Values from experiment

Task: give the experimental result for La80Ge20 (amorphous).
Answer: superconducting temperature 4.8 K

Q: What superconducting temperature has been measured for Fe0.1Zr0.9 (P63/mmc, A3)?
A: 1 K.

Q: What superconducting temperature has been measured for Nb (before oxygen addition)?
A: 9.46 K.

Q: What superconducting temperature has been measured for N0.9Nb0.85Zr0.15?
A: 13.8 K.